Measured properties

- AuMn (t1 tetragonal (c/a < 1)): magnetic order (measured) antiferromagnetic
- TbH2 (sinusoidally modulated, commensurate below about 16 K): magnetic order (measured) antiferromagnetic
- Ni3Pt (Pm-3m, Cu3Au type (L1_2), ordered, annealed, ordered): magnetic order (measured) ferromagnetic
- YMnO3 (hexagonal, A-type): magnetic order (measured) antiferromagnetic
- Fe0.65Ni0.35 (Invar, 36% Ni nominal, 298 K): magnetic order (measured) ferromagnetic
- Mn0.9911Ru0.0089 (polycrystal, α-Mn): magnetic order (measured) antiferromagnetic
- MnTa4S8 (easy axis perpendicular to c): magnetic order (measured) ferromagnetic
- NaMnCrF6: magnetic order (measured) ferrimagnetic
- NaV2O4 (Pnma, polycrystal, CaFe2O4 type): magnetic order (measured) antiferromagnetic
- ErRh4B4 (re-entrant normal state below 0.71 K): magnetic order (measured) ferromagnetic
- NdRu2Ge2 (below 10 K; sine-modulated at higher temperature): magnetic order (measured) ferromagnetic
- Rb2Fe2O(AsO4)2 (ferrimagnetic chains coupled antiferromagnetically): magnetic order (measured) antiferromagnetic
- CaCu3Mn4O12 (Im-3, A-site-ordered perovskite): magnetic order (measured) ferrimagnetic
- Sr8La6Cu24O41: magnetic order (measured) antiferromagnetic
- EuFe4P12: magnetic order (measured) ferromagnetic
- Ca2CrMoO6 (B-site ordered perovskite): magnetic order (measured) ferrimagnetic